Laboratory data

Experiments find that KI (square of refractive index) has an electronic permittivity of 2.62. Experiments find that MnS2 (Pa-3, hauerite, pyrite type) has an electronic permittivity of 6.139. Experiments find that ZnTe has an electronic permittivity of 6.75. Experiments find that SrSe (Fm-3m, rock salt (B1)) has an electronic permittivity of 4.33. Experiment gives ZrSiO4 (zircon, in the basal plane) an electronic permittivity of 3.5. Experiments find that RbF (4 K) has an electronic permittivity of 1.96. Experiment gives AgI (low temperature) an electronic permittivity of 4.91. Experiments find that CaO (Fm-3m, NaCl type) has an electronic permittivity of 3.28. Experiments find that CuCl (ZnS type) has an electronic permittivity of 3.57. Experiment gives KCl (Fm-3m, rock-salt, 300 K) an electronic permittivity of 2.17. Experiment gives LiF an electronic permittivity of 2. Experiments find that NaCl (square of refractive index) has an electronic permittivity of 2.25. Experiments find that KBr (Fm-3m, NaCl structure, square of refractive index) has an electronic permittivity of 2.33. Experiment gives GdP an electronic permittivity of 11.2. Experiments find that SiC (300 K) has an electronic permittivity of 6.52. Experiments find that RbBr (Fm-3m, rocksalt, long-wavelength electronic) has an electronic permittivity of 2.34.